compound & method & Debye temperature [K] \\
\hline
Re (from heat capacity near T = half theta, calorimetric) & experiment & 300 \\
Ce (α, calorimetric, 0 K) & experiment & 179 \\
Er (P63/mmc, hcp) & experiment & 180 \\
Fe (from low-temperature T^3 specific heat, calorimetric) & experiment & 428 \\
YbB6 & experiment & 763 \\
Nb2C & experiment & 411 \\
K (0 K) & experiment & 89.4 \\
Pr (calorimetric, 298 K) & experiment & 138 \\
Hf (hcp (α), 0 K) & experiment & 256 \\
RbI (from heat capacity near T = half theta, calorimetric) & experiment & 115 \\
Eu & experiment & 107 \\
CdO (Fm-3m, NaCl structure, divalent-ion scattering factors, diffraction) & experiment & 255 \\